Reported measurements

When RbFeF4 (powder, α, 4.2 K) is measured, the magnetic order is antiferromagnetic. Researchers measured Sm3Fe5O12 (garnet, non-collinear) and found that its magnetic order is ferrimagnetic. When UNiSn (powder, type-I, single k) is measured, the magnetic order is antiferromagnetic. Researchers measured TlCr3S5 (powder) and found that its magnetic order is antiferromagnetic. When BiFeO3 (G-type, cycloidally modulated with 62 nm period) is measured, the magnetic order is antiferromagnetic. When Pr0.67Sr0.33Mn0.98Fe0.02O3 (Pnma, polycrystal, orthorhombic perovskite) is measured, the magnetic order is ferromagnetic. Researchers measured MnO (rhombohedrally distorted NaCl type) and found that its magnetic order is antiferromagnetic. When La1.4Sr1.6Mn2O7 (Ruddlesden-Popper n=2, ferromagnetic layers coupled antiferromagnetically along c, zero field) is measured, the magnetic order is antiferromagnetic. When Tb3Fe5O12 (Ia-3d, garnet, non-collinear umbrella structure at liquid-helium temperatures) is measured, the magnetic order is ferrimagnetic. When UOS (P4/nmm, PbFCl type, + + - - stacking of ferromagnetic (001) planes) is measured, the magnetic order is antiferromagnetic. Researchers measured Ce2Au3Sn6 (polycrystal) and found that its magnetic order is antiferromagnetic. When Rh2CoSn is measured, the magnetic order is ferromagnetic. When DyAs is measured, the magnetic order is antiferromagnetic. Researchers measured Fe3Ge (hexagonal) and found that its magnetic order is ferromagnetic. Researchers measured LiFeO2 (β (Q_II), tetragonal) and found that its magnetic order is antiferromagnetic. When Cu0.25Co0.75O (ordered rock salt, tetragonal) is measured, the magnetic order is antiferromagnetic.